Values from experiment

By experiment, one obtains for AgCrSnS4 (Fd-3m, spinel) a density of 4.752 g/cm³.